Laboratory data

compound	zone-centre TO phonon (experimental) [THz]
AlAs (F-43m, zincblende)	11
AlN	20
RbF (Fm-3m, NaCl structure, reststrahlen frequency)	4.9